E_g(Ga2.25As0.75Se2.25) = 1.7 eV. Consider Cs2SnAs2Se9, which has a band gap of around 1.45 eV.